Experimental results

Pt0.0493Ir0.9507 (293 K) by measurement -> density 22400 kg/m³
As2S3 by measurement -> density 3490 kg/m³
Eu (Im-3m, bcc, 293 K) by measurement -> density 5240 kg/m³
SiB4 by measurement -> density 2400 kg/m³